{"formula": "K8Nb7P7O39 (P-1, shortest at K5 site, average structure of modulated phase, for K-O, 293 K)", "source": "lab-measured", "bond length [Å]": 2.805}